NiBr2's band gap is 3.5 eV.

The band gap of BiSBr is about 1.88 eV.

With a band gap of 3.4 eV, SnBr2 is a wide-gap material.

ScBr3 is characterized by a band gap of approximately 3.5 eV.

The band gap of Cs2AgTlBr6 (0.95 eV) is narrower than that of NaBr (7.5 eV).